Laboratory data

## Gd2S3 (γ)
Experimental results
Curie-Weiss temperature: -10 K

## Co0.8Zn1.2SnO4 (Fd-3m, spinel, fit 120-1100 K)
Experimental results
Curie-Weiss temperature: -10 K

## CaLaBaCu2.88Fe0.12O7 (Curie-Weiss fit 80-300 K with constant term)
Experimental results
Curie-Weiss temperature: -9.11 K

## Rh0.99Fe0.01 (fcc, dilute Fe moments in Rh host)
Experimental results
Curie-Weiss temperature: -14 K

## Yb0.95Fe4Sb12 (Im-3, filled skutterudite)
Experimental results
Curie-Weiss temperature: 49 K

## Fe0.996S (NiAs type)
Experimental results
Curie-Weiss temperature: -1160 K

## CaRuO3 (perovskite)
Experimental results
Curie-Weiss temperature: -125 K

## FeSi (P213)
Experimental results
Curie-Weiss temperature: -149 K

## TiF3 (fit over 150-295 K)
Experimental results
Curie-Weiss temperature: -75 K

## V2O3 (fit above TN and below 400 K, with constant term, in the basal plane)
Experimental results
Curie-Weiss temperature: -649 K

## DyCd (Pm-3m, CsCl type, sample with excess rare earth)
Experimental results
Curie-Weiss temperature: 80 K

## GdBrH2
Experimental results
Curie-Weiss temperature: -8.5 K

## Mn27Si47 (fit over 130-200 K, possible second-phase effects)
Experimental results
Curie-Weiss temperature: 5 K

## FeBr2 (hexagonal)
Experimental results
Curie-Weiss temperature: 6 K

## Y0.45Ca0.55MnO3 (Pnma, powder, orthorhombic perovskite, fit just below charge-ordering temperature)
Experimental results
Curie-Weiss temperature: -301 K

## CaRuO3 (Pnma, perovskite)
Experimental results
Curie-Weiss temperature: -138 K